Values from experiment

GeI4 (cubic, 299 K) | measured | density 4.322 g/cm³
SiO2 (quartz, typical value, 293 K) | measured | density 2.7 g/cm³
FeS (troilite, at STP) | measured | density 4.83 g/cm³
MnSO4(H2O)4 (P21/c, monoclinic, 298 K) | measured | density 2.25 g/cm³
Pb (specific gravity of solid metal) | measured | density 11.35 g/cm³
KAlSi2O6 (low leucite) | measured | density 2.5 g/cm³
LaF3 | measured | density 5.94 g/cm³
UO3(H2O)2 (metaschoepite) | measured | density 5 g/cm³
WP2 (MoP2 type) | measured | density 9.17 g/cm³
Mn7SiO12 (braunite) | measured | density 4.8 g/cm³
SiC (ceramic, rough typical value) | measured | density 3.2 g/cm³
Ca2FeAlO5 (brownmillerite, listed as specific gravity) | measured | density 3.76 g/cm³
Gd3Al2Ga3O12 (Ia-3d, garnet, Ce-doped, 0.2-1 at%) | measured | density 6.63 g/cm³
Pt0.798Ir0.202 (composition converted from weight percent) | measured | density 21.61 g/cm³
CaAl2Si4O12(H2O)4 (Cm, laumontite, from X-ray cell) | measured | density 2.315 g/cm³
(NH4)7Ce2(OH)Mo14O48(H2O)18 (triclinic, calculated from unit cell) | measured | density 3.11 g/cm³
Rb2O2 | measured | density 3.8 g/cm³
TaB (orthorhombic, theoretical density) | measured | density 14.29 g/cm³
Pu (polycrystal, ε, earlier, less pure samples, in the phase's high-temperature range) | measured | density 16.3 g/cm³
K2MnF5 (298 K) | measured | density 2.985 g/cm³
S (P2/c, rosickyite (γ), calculated from cell) | measured | density 2.02 g/cm³
Mg6Fe2CO11(H2O)12 (brugnatellite, specific gravity) | measured | density 2.14 g/cm³
Mn3Al2(SiO4)3 (spessartine) | measured | density 4.18 g/cm³
Bi (trigonal, 298 K) | measured | density 9.747 g/cm³